Values from experiment

Researchers measured MgCo2(VO4)2 (ceramic, microwave, sintered at 900 C) and found that its static permittivity is 9.5.